When Tb0.6Dy0.4Al2 (average per rare-earth atom) is measured, the effective paramagnetic moment is 10.3 μB.

When Er2(SO4)3(H2O)8 (for Er) is measured, the effective paramagnetic moment is 9.46 μB.

When PrNi2As2 (HT, for Pr) is measured, the effective paramagnetic moment is 3.37 μB.

Researchers measured PrBa2Cu3O7 (high-temperature susceptibility, approximate, for Pr) and found that its effective paramagnetic moment is 2.8 μB.